Measured properties

| compound | Néel temperature [K], lab-measured |
|---|---|
| Dy0.6Lu0.4Ni2B2C (polycrystal, approximate value) | 6 |
| DyBa2Cu3O7 (rare-earth sublattice ordering, oxygen-rich) | 1 |
| CeCu2Si2 | 0.7 |
| UAs2 (P4/nmm) | 272 |
| CoO (face-centred cubic) | 291 |
| Er2Ba4Cu7O15 (R2-4-7 structure, Er sublattice ordering, quasi 3-D) | 0.54 |
| TbBe13 | 14 |
| La0.5Sr1.5MnO4 (layered perovskite) | 110 |
| ZnFe2O4 (normal spinel) | 10 |
| ErAlO3 | 0.6 |
| CoAl2O4 (Fd-3m, spinel) | 4 |
| FePO4 (Pnma, η (heterosite)) | 114 |